- Lu2SiO5 (C2/c, monoclinic C2/c, mean over 6-coordinate Lu(II) site, for Lu-O): bond length (measured) 2.2 Å
- CaMgSi2O6 (C2/c, diopside, mean over six M1-O distances, natural near-ideal crystal, for Mg-O): bond length (measured) 2.1 Å
- LiBi (P4/mmm, tetragonally distorted CsCl (AuCu type), for Li-Bi): bond length (measured) 3.2 Å
- Ba5Si4O12(OH)2 (P4/mnc, Si-O(2), in ring, for Si-O): bond length (measured) 1.6 Å
- Zr (P63/mmc, A3 (hexagonal closest-packed), for Zr-Zr): bond length (measured) 3.2 Å
- CdSO4 (α, HgSO4 type, shortest of four Cd-O distances, for Cd-O): bond length (measured) 2.1 Å
- Mg2Ge (antifluorite, for Mg-Ge): bond length (measured) 2.8 Å
- LaMnO3 (Pnma, distorted perovskite, shortest 2 of 6 bonds, Jahn-Teller distorted, for Mn-O): bond length (measured) 1.9 Å